By experiment, one obtains for NaSn3Pb15BiTe20 (polycrystal, cubic) a melting point of 902 °C.
By experiment, one obtains for Be(BH4)2 a melting point of 123 °C.
By experiment, one obtains for KClO4 (decomposition listed at 400 C) a melting point of 610 °C.
By experiment, one obtains for Al (IPTS-68 scale) a melting point of 660.46 °C.